Experimental results

[experimental] AlH3 (γ): unit cell = a = 5.38 Å, b = 7.36 Å, c = 5.78 Å
[experimental] Pa (beta, fcc, high-temperature phase, above 1500 C): unit cell = a = 5.02 Å
[experimental] Cu3KS2 (CsAg3S2 type): unit cell = a = 14.77 Å, b = 3.95 Å, c = 8.18 Å
[experimental] Nd(BrO3)3(H2O)9: unit cell = a = 11.75 Å, c = 6.77 Å
[experimental] (NH4)2Se(S2O3)2(H2O)1.5 (orthorhombic): unit cell = a = 20.58 Å, b = 9.24 Å, c = 12.5 Å
[experimental] Ta (Im-3m, native mineral grains, possibly impure): unit cell = a = 3.3 Å
[experimental] AgGaGe4Se10 (orthorhombic): unit cell = b = 23.71 Å
[experimental] Pb3Ge(SO4)2(OH)6(H2O)3 (fleischerite): unit cell = a = 8.89 Å, c = 10.86 Å
[experimental] K0.58Na0.42AlSi3O8 (monoclinic feldspar): unit cell = a = 8.43 Å, b = 13.02 Å, c = 7.17 Å
[experimental] I2 (iodine type, 293 K): unit cell = a = 4.77 Å, b = 7.25 Å, c = 9.77 Å
[experimental] FeMn(PO4)O (stanekite): unit cell = a = 11.84 Å, b = 12.66 Å, c = 9.99 Å
[experimental] Tl0.75Pb0.25Sr2CaCu2O7: unit cell = a = 3.8 Å, c = 12.17 Å